Reported measurements

[experimental] LaCu3Mn4O12 (Im-3, CaCu3Mn4O12 type): unit cell = a = 7.322 Å
[experimental] Mo13Ge23 (tP144 chimney-ladder): unit cell = a = 5.987 Å, c = 63.54 Å